Experiments find that LiNbO3 (approximate; same value from elastic constants, calorimetric) has a Debye temperature of 560 K.